In the laboratory, Zr0.85Mo0.15 (polycrystal, for Zr, 1473 to 1773 K) shows an activation energy of diffusion of 224 kJ/mol.

In the laboratory, U (β, for U) shows an activation energy of diffusion of 185.2 kJ/mol.

According to lab measurements, Ag (polycrystal, for Pt, 923 to 1223 K) has an activation energy of diffusion of 238.2 kJ/mol.

In the laboratory, In (for In) shows an activation energy of diffusion of 79 kJ/mol.

In the laboratory, Mo (bcc, for Mo) shows an activation energy of diffusion of 488.2 kJ/mol.

In the laboratory, Fe (for Mn, 973 to 1033 K) shows an activation energy of diffusion of 233.6 kJ/mol.

In the laboratory, Al0.506Li0.494 (polycrystal, for Li, 300 to 368 K) shows an activation energy of diffusion of 11.7 kJ/mol.

In the laboratory, Al0.507Co0.493 (polycrystal, for Co, 1273 to 1473 K) shows an activation energy of diffusion of 272.1 kJ/mol.